Reported measurements

Experiment gives SeO2 (selenolite) a unit cell of a = 8.37 Å, c = 5.06 Å.
Experiment gives Na2Al2Si3O10(H2O)2 (natrolite, 471 K) a unit cell of a = 18.43 Å, b = 18.71 Å.
Experiments find that YbGeAl (DyGeAl type) has a unit cell of a = 4.307 Å, b = 10.57 Å, c = 5.935 Å.
Experiments find that AgSbS2 (monoclinic) has a unit cell of b = 4.399 Å, c = 12.846 Å.
Experiment gives PSn0.3 (rhombohedral, hexagonal axes) a unit cell of a = 7.364 Å, c = 10.528 Å.
Experiment gives FeOCl (FeOCl type) a unit cell of c = 7.95 Å.
Experiment gives CeRhSi3 a unit cell of a = 4.237 Å, c = 9.785 Å.
Experiments find that NaFeBa2Ce2Ti2(Si4O12)2O2(OH)(H2O) (orthojoaquinite-(Ce), orthorhombic) has a unit cell of a = 10.48 Å, b = 9.66 Å, c = 22.26 Å.
Experiments find that KCl (Fm-3m, rock salt) has a unit cell of a = 6.29 Å.
Experiments find that AgCrSnSe4 (cubic) has a unit cell of a = 10.97 Å.
Experiments find that (NH4)2S2O8 has a unit cell of a = 7.829 Å, b = 8.008 Å, c = 6.148 Å.
Experiment gives Fe11.9Mn5.1Gd2 (R-3m, powder, Th2Zn17 type) a unit cell of a = 8.539 Å, c = 12.445 Å.
Experiment gives HgI2 (yellow, HgBr2 type, orthorhombic) a unit cell of c = 13.872 Å.
Experiment gives MnSiO3 (rhodonite, triclinic) a unit cell of a = 7.682 Å, b = 11.818 Å, c = 6.707 Å.
Experiments find that SrC2 has a unit cell of a = 5.822 Å, c = 6.693 Å.
Experiments find that CsGaF4 (TlAlF4-related) has a unit cell of a = 7.69 Å, c = 6.479 Å.